Measured properties

| compound | thermal conductivity [W/(m K)], experimental |
|---|---|
| Ni (273 to 373 K) | 88.5 |
| BiCuSeO (polycrystal, 300 K) | 1.05 |
| Si3N4 (ceramic, commercial grade SN-220, porosity below 0.1%, 293 K) | 16.7 |
| K8Ga8Sn38 (clathrate-I, 298 K) | 1.4 |
| SiO2 (amorphous, 1273 K) | 2.43 |
| Ho (hexagonal, 298 K) | 16.2 |
| Bi2S3 (polycrystal, approximate, spark plasma sintered, 200-300 nm grains, 96.8% dense, 298 K) | 0.74 |
| NiAl | 76 |
| BaY2F8 (along b, 152 K) | 5.8 |
| SiO2 (amorphous, silica glass) | 1.2 |
| Al2O3 (ceramic, typical value) | 33 |
| Al0.51Ga0.49As0.05Sb0.95 (film, lattice-matched to GaSb, 300 K) | 7.7 |
| Fe (293 K) | 83.74 |
| BeO (ceramic, 99.5% beryllia, about 95% dense, 298 K) | 250 |
| AlSb (p-type, 250 K) | 69 |
| MgO (Kodak Irtran 5) | 50 |
| BeO (ceramic, hexagonal, 99.5% pure) | 250 |
| Pb0.98Na0.02Se (lattice part, p-type, Na-doped PbSe, 298 K) | 1.53 |
| Fe (solid) | 80 |
| NiO (ceramic, sintered, 0% porosity, 700 K) | 6 |
| LaF3 (274 K) | 5.4 |
| ZrC (293 K) | 19 |
| GaAs (298 K) | 39.7 |
| ZnO (film, Al-doped (AZO), polycrystalline film about 150 nm thick on sapphire, 300 K) | 7.4 |